Experiments find that Al2O3 (α (sapphire), 298 K) has a thermal conductivity of 42 W/(m K).